Reported measurements

compound & method & Schottky barrier for electrons [eV] \\
\hline
SiC (6H, n-type, C face, with Al, 300 K) & experiment & 0.89 \\
ZnO ((0001) face, Zn-polar, ideality factor 1.0, with Pt) & experiment & 1.09 \\
ZnSe (vacuum-cleaved surface, with Cu, 298 K) & experiment & 1.1 \\
SiC (F-43m, 3C, contact annealed 20 min at 800 C, mixed PtSix and PtC at interface, with Pt) & experiment & 1.35 \\